Laboratory data

compound, source, activation energy of diffusion [kJ/mol]
"Al2O3 (nominally pure, for Al)", lab-measured, 477